Experimental results

## Ge
Experimental results
Debye temperature: 375.15 K

## Be
Experimental results
Debye temperature: 1480 K

## Ti (P63/mmc, hcp, low-temperature limit (0 K), calorimetric)
Experimental results
Debye temperature: 429 K

## MnB2 (calorimetric)
Experimental results
Debye temperature: 630 K

## LaPd2As2 (I4/mmm, ThCr2Si2 type, collapsed tetragonal, calorimetric)
Experimental results
Debye temperature: 261 K

## Ti (P63/mmc, α, hcp)
Experimental results
Debye temperature: 426 K

## Cd2Re2O7 (alpha-pyrochlore, from low-temperature heat capacity, calorimetric)
Experimental results
Debye temperature: 485 K

## C (Fd-3m, diamond, Debye fit to heat capacity where Cv is about half the Dulong-Petit value, calorimetric)
Experimental results
Debye temperature: 1860 K

## EuS (calorimetric)
Experimental results
Debye temperature: 204 K

## Y (α, elastic)
Experimental results
Debye temperature: 250 K

## Cd (low-temperature limit, calorimetric)
Experimental results
Debye temperature: 209 K

## B
Experimental results
Debye temperature: 1480 K

## Ru (low temperature, calorimetric)
Experimental results
Debye temperature: 503 K

## KCl (fit at T near theta/2, calorimetric)
Experimental results
Debye temperature: 230 K

## Cr2O3 (R-3c, α-Al2O3 type (trigonal), from Hill average moduli, elastic, 293 K)
Experimental results
Debye temperature: 755.7 K

## NaCl (at T about half the Debye temperature, calorimetric)
Experimental results
Debye temperature: 280 K

## Ge (from Debye-Waller factor, diffraction, 300 K)
Experimental results
Debye temperature: 290 K

## Er (from data near half the Debye temperature, calorimetric)
Experimental results
Debye temperature: 165 K

## Pd (calorimetric, 0 K)
Experimental results
Debye temperature: 283 K

## CaF2 (Fm-3m, fluorite, Debye fit to specific heat over the temperature range, calorimetric, 17 to 328 K)
Experimental results
Debye temperature: 474 K

## Pt (Fm-3m, fcc)
Experimental results
Debye temperature: 230 K

## Pr (Debye fit near T/theta = 0.3, calorimetric)
Experimental results
Debye temperature: 120 K

## RbCl (Fm-3m, rocksalt, zero-temperature value from experimental elastic constants, elastic)
Experimental results
Debye temperature: 169 K

## LiBr (Fm-3m, NaCl structure, near 0 K, elastic, 0 K)
Experimental results
Debye temperature: 274 K